| compound | refractive index, measured |
|---|---|
| ZrO2 (at 589.3 nm) | 2.1585 |
| SiO2 (amorphous, film, near-stoichiometric plasma-deposited oxide, approximate) | 1.46 |
| MgCl2(H2O)6 (at 589 nm, bischofite, middle principal value) | 1.507 |
| MgHBO3 (at 589 nm, middle principal value) | 1.575 |
| PbCO3 (Pnma, at 589 nm, cerussite, aragonite type, vibration along c, least principal value) | 1.804 |
| Se (amorphous) | 2.46 |
| Si (crystalline, near infrared, about 1.2-2.4 um, rounded) | 3.45 |
| BaCa2Si3O9 (at 589 nm, walstromite, middle principal value) | 1.684 |
| Si (approximate, over main infrared transmission range) | 3.42 |
| (NH4)2SO3(H2O)1 (at 589 nm, monoclinic) | 1.515 |
| LiNbO3 (at 579 nm, 5 mol% MgO-doped, Li/Nb = 0.97, in the basal plane) | 2.298 |
| CaSiO3 (at 589 nm, wollastonite, mean over optical directions) | 1.627 |
| ZnS (F-43m, at 413.3 nm, cubic) | 2.54 |
| Si3N4 (amorphous, at 488 nm, 298 K) | 2 |
| ZnS (uniaxial form, typical value, along c) | 2.358 |
| KAlSi3O8 (at 589 nm, microcline, average of mineral's range, middle principal value) | 1.518 |
| H5CuF7(H2O)6 (at 589 nm, greatest principal value) | 1.444 |
| BeO (hexagonal, 293 K) | 1.719 |
| GaP (near the absorption edge, 298 K) | 3.4 |
| SiO2 (amorphous, at 656.3 nm, vitreous silica, fused rock crystal) | 1.4565 |
| Ca2Mg5Si8O22(OH)2 (at 589 nm, tremolite, mean of the principal indices) | 1.622 |
| LaF3 (film, at 2000 nm) | 1.59 |
| TiO2 (P42/mnm, at 1000 nm, rutile) | 2.49 |
| BaSO4 (powder, rounded single value) | 1.6 |
| Sb2S3 (stibnite, absorbing crystal, along a) | 3.41 |
| Pb0.905La0.095(Zr0.65Ti0.35)0.97625O3 (ceramic, at 633 nm) | 2.5 |
| KH2PO4 (I-42d, at 1064 nm, along c, 298 K) | 1.46 |
| Mg3B7O13Cl (at 589 nm, boracite, orthorhombic, greatest principal value) | 1.67 |
| ZnSe (film, at 600 nm, evaporated layer) | 2.61 |
| LiLuF4 (I41/a, at 1000 nm, along c) | 1.49 |
| Cs2Ca2V10O28(H2O)10 (at 589 nm, greatest principal value) | 1.855 |
| Cs (at 455 nm) | 0.362 |